Experimental results

According to lab measurements, Ba3GeS5 (orthorhombic, calculated from lattice parameters) has a density of 4.329 g/cm³.
In the laboratory, Sm3Fe0.5SnS7 (hexagonal, calculated from X-ray cell) shows a density of 5.331 g/cm³.